Values from experiment

Experiment gives Na2S2O3 (2p, central S, for S) a core-level binding energy of 168.6 eV.